Reported measurements

composition, source, thermal conductivity [W/(m K)]
NaCl (298 K), experimental, 7
"BeO (ceramic, fully dense, 298 K)", experimental, 270
CdTe (300 K), experimental, 5.9
"Pb (at solidus, along solidification direction)", experimental, 32
"MgAl2O4 (Fd-3m, spinel, natural crystal, 100 K)", experimental, 98
"Al (Fm-3m, fcc)", experimental, 230
LiB3O5 (direction-dependent), experimental, 3.5
TaC (2366 K), experimental, 40